Measured properties

| composition | Debye temperature [K], measured |
|---|---|
| NaCl (Fm-3m, halite) | 306 |
| Cr (0 K) | 598 |
| RbMnF3 (Pm-3m, cubic perovskite, from Hill-average sound velocities, elastic, 300 K) | 376.7 |
| Ga (orthorhombic) | 317 |
| Ag (from elastic data, averaged over directions, elastic, 4 K) | 216 |
| Pb (zero-temperature value, extrapolated from 4 K, elastic) | 105.33 |
| Mn3SbN (P4/mmm, tetragonal antiperovskite, from fit below 10 K, calorimetric) | 326 |
| Cd (limit at 0 K, calorimetric) | 219.5 |
| Re (measured at about half the Debye temperature) | 430 |
| I2 (from measurements near half the Debye temperature) | 105 |
| MoC0.5 (β, hexagonal, calorimetric) | 492 |
| KBr (approximate high-temperature limit, calorimetric) | 188 |